Forbidden gap
- TlS: 0.9 eV
- Li2BaSnS4: 3.07 eV